Experimental results

Ca0.7Fe1.3Si2O6 (at 589 nm, clinopyroxene, greatest principal value) was studied experimentally, and its refractive index equals 1.765.
As measured, K0.421Na0.523Ca0.056Al1.056Si2.944O8 (at 589 nm, anorthoclase, middle principal value) is found to have a refractive index of 1.5309.